Reported measurements

Measurements on MgO (Fm-3m, polycrystal, rock salt) yield a transverse speed of sound of 6 km/s. Measurements on Mg3Al2(SiO4)3 (pyrope, 298 K) yield a transverse speed of sound of 5 km/s. Measurements on Cd (hexagonal, polarised along [001], along [100], 293 K) yield a transverse speed of sound of 1.5 km/s. Measurements on (Mg0.93Fe0.07)2SiO4 (olivine) yield a transverse speed of sound of 4.9 km/s. By experiment, one obtains for Mg0.85Fe0.15SiO3 (orthopyroxene, displacement along [001], along [100]) a transverse speed of sound of 4.8 km/s. Measurements on YBa2Cu3O7 (ceramic, polarised in plane; sinter-forged, along c, 298 K) yield a transverse speed of sound of 2.7 km/s. Measurements on MgCO3 (magnesite) yield a transverse speed of sound of 4.8 km/s. Measurements on ZnS (cubic, along [100], 300 K) yield a transverse speed of sound of 3.3 km/s. By experiment, one obtains for Yb2O3 (Ia-3, polycrystal, Mn2O3 type, 298 K) a transverse speed of sound of 2.8 km/s. Measurements on Na0.42Ca0.58Al1.58Si2.42O8 (plagioclase, displacement along [1-10], along [110]) yield a transverse speed of sound of 4.1 km/s. By experiment, one obtains for NaCl (298 K) a transverse speed of sound of 2.7 km/s. Measurements on SiC yield a transverse speed of sound of 7.4 km/s. By experiment, one obtains for Fe0.92O (Fm-3m, rock salt, Hill average of single-crystal constants, 298 K) a transverse speed of sound of 2.8 km/s. Measurements on BaO (Fm-3m, rock salt, Hill average from single-crystal constants, 298 K) yield a transverse speed of sound of 2.4 km/s. Measurements on TeO2 (paratellurite, shear polarised along [-110], along [110]) yield a transverse speed of sound of 0.62 km/s. By experiment, one obtains for GaSb (polarised along [1-10], along [110], 298 K) a transverse speed of sound of 2.1 km/s. Measurements on BP (F-43m, zincblende, along [111]) yield a transverse speed of sound of 6.5 km/s. Measurements on Mg2.16Fe0.51Ca0.33Al2Si3O12 (Ia-3d, garnet, displacement [1-10], along [110]) yield a transverse speed of sound of 4.9 km/s. By experiment, one obtains for CaCO3 (R-3c, calcite) a transverse speed of sound of 3.3 km/s. Measurements on CsCl (along [100], 293 K) yield a transverse speed of sound of 1.4 km/s. By experiment, one obtains for AgCl (Fm-3m, rock salt, Hill average of single-crystal constants, 293 K) a transverse speed of sound of 1.2 km/s. Measurements on SrF2 (Fm-3m, polycrystal, fluorite) yield a transverse speed of sound of 2.8 km/s. By experiment, one obtains for NaCl (Fm-3m, polycrystal, NaCl structure, derived from elastic constants and density, VRH average) a transverse speed of sound of 2.6 km/s. Measurements on Mg1.8Fe0.2SiO4 (olivine, isotropic average, from elastic constants, 600 K) yield a transverse speed of sound of 4.7 km/s. Measurements on B4C (ceramic, hot-pressed, 97% purity, about 99% dense, unstressed, 298 K) yield a transverse speed of sound of 8.8 km/s. Measurements on TiO2 (P42/mnm, rutile) yield a transverse speed of sound of 5 km/s. By experiment, one obtains for Al1.7Cr0.3O3 (R-3c, polycrystal, α-corundum structure) a transverse speed of sound of 6.1 km/s. Measurements on KCl (polarised along [1-10], along [110], 298 K) yield a transverse speed of sound of 2.9 km/s. By experiment, one obtains for InP (F-43m, zincblende, TA2 mode, along [110]) a transverse speed of sound of 3 km/s. By experiment, one obtains for NaCl (cubic, polarised along [1-10], along [110], 298 K) a transverse speed of sound of 2.9 km/s. By experiment, one obtains for C (cubic, 0 K) a transverse speed of sound of 12 km/s. By experiment, one obtains for Re (along c, 293 K) a transverse speed of sound of 2.9 km/s.